Experimental results

According to lab measurements, BrF5 (solid) has a heat of fusion of 5.669 kJ/mol.
In the laboratory, FeCl3 shows a heat of fusion of 38 kJ/mol.
According to lab measurements, K2SiO3 (orthorhombic) has a heat of fusion of 50.2 kJ/mol.
According to lab measurements, K2Cr2O7 (P21/c, β) has a heat of fusion of 36.7 kJ/mol.
According to lab measurements, NaBr (Fm-3m, B1) has a heat of fusion of 26.11 kJ/mol.
In the laboratory, MgSeO3 shows a heat of fusion of 21.9 kJ/mol.